Values from experiment

As measured, Au0.9Pt0.1 (well-annealed alloy, provisional values, 1000 K) is found to have a linear thermal expansion coefficient of 14.1 10⁻⁶/K.
NaAlSi2O6 (keatite type, along a, 293 to 1073 K) was studied experimentally, and its linear thermal expansion coefficient equals -0.9 10⁻⁶/K.
As measured, LiAlSiO4 (eucryptite, along c) is found to have a linear thermal expansion coefficient of -17.5 10⁻⁶/K.
MoSi2 (mean from room temperature to between 1205 and 1580 C) was studied experimentally, and its linear thermal expansion coefficient equals 9.18 10⁻⁶/K.
Ti2AlC (polycrystal, 211 MAX phase) was studied experimentally, and its linear thermal expansion coefficient equals 8.8 10⁻⁶/K.
CuFe2O4 (spinel, listed for 800 °C) was studied experimentally, and its linear thermal expansion coefficient equals 11.2 10⁻⁶/K.
As measured, RbH2PO4 (KDP type, mean over the temperature range investigated, along c) is found to have a linear thermal expansion coefficient of 52 10⁻⁶/K.
Zr3Si2 (approximate value, 473 to 1273 K) was studied experimentally, and its linear thermal expansion coefficient equals 9 10⁻⁶/K.